Experiment gives Zn (298 K) a bulk modulus of 58.84 GPa.
Experiments find that NaCl (from single-crystal elastic constants, 300 K) has a bulk modulus of 25 GPa.
Experiment gives Mo a bulk modulus of 285.1 GPa.
Experiments find that Ca(Ti0.5Si0.5)SiO5 (C2/c, titanite structure, A2/a, isothermal, K' fixed at 4) has a bulk modulus of 151.9 GPa.
Experiments find that Pr has a bulk modulus of 28.8 GPa.
Experiments find that LiI (Murnaghan equation fit) has a bulk modulus of 16.83 GPa.
Experiment gives MgAl2O4 (Fd-3m, spinel, 298 K) a bulk modulus of 195 GPa.
Experiments find that SiO2 (quartz, 300 K) has a bulk modulus of 38 GPa.
Experiments find that NaAlSi2O6 (C2/c, jadeite, 300 K) has a bulk modulus of 143 GPa.
Experiment gives CsCl (Pm-3m, CsCl type, isothermal, 298 K) a bulk modulus of 16.68 GPa.
Experiment gives Ag0.9164In0.0836 (from (C11+2C12)/3) a bulk modulus of 98.2 GPa.
Experiments find that NaBr has a bulk modulus of 19.5 GPa.
Experiments find that MgSiO3 (orthorhombic perovskite, isothermal, K' = 4 assumed, 298 K) has a bulk modulus of 258 GPa.
Experiments find that SiO2 (quartz) has a bulk modulus of 36.6 GPa.
Experiments find that KBr (from cubic single-crystal elastic constants, 298 K) has a bulk modulus of 15.4 GPa.
Experiments find that ThGeO4 (I41/amd, powder, zircon, 3rd order Birch-Murnaghan fit, 298 K) has a bulk modulus of 166 GPa.
Experiment gives CsH (6-coordinate) a bulk modulus of 8 GPa.
Experiments find that V2O3 (R-3c, karelianite, isothermal) has a bulk modulus of 175 GPa.
Experiment gives BAs (cubic) a bulk modulus of 148 GPa.
Experiments find that NaCl0.74Br0.26 (Fm-3m, rock salt, isothermal, from single-crystal elastic constants, 300 K) has a bulk modulus of 22.27 GPa.
Experiments find that SiO2 (coesite, adiabatic, 298 K) has a bulk modulus of 113.7 GPa.
Experiment gives MgSiO3 (perovskite) a bulk modulus of 245 GPa.
Experiments find that SnF2 (monoclinic, adiabatic, Hill average of single-crystal constants, 293 K) has a bulk modulus of 17.19 GPa.
Experiments find that Cu (Fm-3m, fcc) has a bulk modulus of 130.9 GPa.
Experiments find that Kr (solid, average of two analyses of compression data, 110 K) has a bulk modulus of 1.55 GPa.
Experiments find that NaCl (Fm-3m, NaCl type, mean cation polyhedral modulus, equals crystal's by symmetry) has a bulk modulus of 24 GPa.
Experiments find that CaS (isothermal, 298 K) has a bulk modulus of 56.7 GPa.
Experiments find that Sr (Fm-3m, fcc, annealed, 298 K) has a bulk modulus of 11.61 GPa.
Experiment gives Nb (from measured single-crystal elastic constants, 160 K) a bulk modulus of 172.1 GPa.
Experiment gives Ni2Si (Pnma, Pbnm, third-order Birch-Murnaghan fit to 75 GPa) a bulk modulus of 147 GPa.
Experiment gives Cr (Im-3m, bcc, adiabatic, 300 K) a bulk modulus of 162 GPa.
Experiments find that LiI has a bulk modulus of 19.2 GPa.